Measured properties

BeSO4(H2O)4 (298 K) | experimental | standard entropy 233 J/(mol K)
MnBr2 (P-3m1, C6, 298.15 K) | experimental | standard entropy 142.2 J/(mol K)